Measured properties

compound, source, unit cell
"CoCu2Sn (Fm-3m, Cu2AlMn type (L21))", lab-measured, a = 5.98 Å
In (tetragonal), lab-measured, a = 3.253 Å